Experimental results

| composition | density [g/cm³], experimental |
|---|---|
| Cu3GdS3 (monoclinic) | 5.8 |
| BaCdGeS4 (orthorhombic, calculated from X-ray cell) | 4.08 |
| Ba7Sn5S15 (hexagonal) | 4.411 |
| Rb2CO3 | 3.47 |
| (NH4)2SiF6 (baraite (hexagonal)) | 2.152 |
| Pb(Ho0.5Nb0.5)O3 (perovskite-type) | 8.973 |
| PH4I (194 K) | 2.821 |
| GeO2 (amorphous) | 3.64 |
| YBa2Cu3O7 | 6.4 |
| Cs2S5(H2O) (P-1, triclinic) | 2.98 |
| PuF3 (tysonite type) | 9.32 |
| RbI (Fm-3m, NaCl structure, 295 K) | 3.5533 |
| W2C (close-packed hexagonal) | 17.2 |
| Sb3O6(OH) (stibiconite) | 5.58 |
| Al2O3 (ceramic, >99.8% pure, grain size 1.75 um) | 3.97 |
| Fe2O3 (hematite, ore, approximate, 298 K) | 5.2 |